Measured properties

SrTiO3 (perovskite) | measured | electron affinity 4.1 eV